The bandgap of Ba3GeTeS4 is 2.5 eV. What is the bandgap of Ba4Ge3S9Cl2? It is 2.91 eV.